[measured] La3InO (perovskite): superconducting temperature = 10 K